ZnSb2O6 (P42/mnm, tetragonal, C4 type) by measurement -> density 6.75 g/cm³